Measured properties

In the laboratory, Ca(UO2)2(PO4)2(H2O)3 (P4/mmm, meta-autunite (9 A hydrate), tetragonal P4/mmm) shows a unit cell of a = 6.99 Å, c = 8.46 Å.
According to lab measurements, Ba(La0.5Pa0.5)O3 (Fm-3m, (NH4)3FeF6 type ordered perovskite) has a unit cell of a = 8.88 Å.
According to lab measurements, KFe2(PO4)2(OH)(H2O)2 (leucophosphite) has a unit cell of a = 9.78 Å, b = 9.66 Å, c = 9.75 Å.
In the laboratory, SmO0.5C0.4 (Fm-3m, NaCl type, 10% anion vacancies) shows a unit cell of a = 5.07 Å.
In the laboratory, K3Al5(PO3OH)6(PO4)2(H2O)12 (R-3c, francoanellite) shows a unit cell of a = 8.69 Å, c = 82.27 Å.
In the laboratory, NiAl2O4 (Fd-3m, spinel) shows a unit cell of a = 8.05 Å.
According to lab measurements, (Ag0.1Zn0.9)2Mg (hexagonal, long period structure) has a unit cell of a = 5.21 Å, c = 90.3 Å.
In the laboratory, Eu2O3 (hexagonal) shows a unit cell of a = 3.84 Å, c = 6.14 Å.
In the laboratory, H2O (I41/amd, ice VIII, 110 K) shows a unit cell of a = 4.8 Å, c = 6.99 Å.
According to lab measurements, YSi2 (GdSi2 type, orthorhombic) has a unit cell of a = 4.05 Å, b = 3.95 Å, c = 13.36 Å.
In the laboratory, Mo2N (γ, fcc) shows a unit cell of a = 4.16 Å.
According to lab measurements, SiO2 (β-tridymite, 678 K) has a unit cell of a = 5.05 Å, c = 8.26 Å.